UCuSn is metallic, so its band gap is 0 eV. Cu₂HgSnSe₄ (E_g = 0.17 eV) is a narrow-gap material.